In the laboratory, K2(VO)3(P2O7)2 (β) shows a unit cell of a = 9.298 Å, b = 4.879 Å, c = 17.998 Å. In the laboratory, RbMnF4(H2O) (298 K) shows a unit cell of a = 13.932 Å, b = 6.471 Å, c = 10.635 Å. According to lab measurements, CsHF2 (β, body-centred cubic, 353 K) has a unit cell of a = 4.21 Å. In the laboratory, La0.3Sr0.7Co0.5Al0.3Fe0.2O2.68 (Pm-3m, ceramic, cubic perovskite, slow cooled) shows a unit cell of a = 3.821 Å. According to lab measurements, ZnO (film, hexagonal, single-crystal film) has a unit cell of a = 3.264 Å, c = 5.21 Å. In the laboratory, Cu7.1SiS5.1I0.9 (cubic) shows a unit cell of a = 9.93 Å. According to lab measurements, NOUF6 (Ia-3, cubic) has a unit cell of a = 10.464 Å. In the laboratory, GdScO3 (orthorhombic, Pnma setting) shows a unit cell of a = 5.742 Å, b = 7.926 Å, c = 5.482 Å.